[experimental] Si (at 4000 nm): refractive index = 3.4